Values from experiment

formula	density (measured) [g/cm³]
Li3P (hexagonal, 298 K)	1.43
RuO2	6.97
Cs2ThO3 (cubic, theoretical (X-ray) density)	6.349
SiO2 (quartz, approximate specific gravity of mineral)	2.65
PbSO3 (orthorhombic)	6.28
CuIn0.4Ga0.6Se2 (I-42d, chalcopyrite)	5.65
Sb2S3 (grey)	4.65
MoSi2	6.28